compound, source, Vickers hardness [kgf/mm²]
Mn7SiO12 (braunite), experimental, 595